| formula | formation enthalpy [kcal/mol], experimental |
|---|---|
| MnO | -97 |
| Ba2Si3O8 (298 K) | -1000 |
| K2UO4 (298 K) | -451 |
| Zn(NO3)2(H2O)2 (298.15 K) | -265 |
| Na2C2 (298 K) | 4.8 |
| PuO1.61 (bcc cubic, corrected to 298 K; phase stable only above 620 K, 298 K) | -214 |
| NaBH4 (298 K) | -44 |
| CaC2 (298 K) | -14 |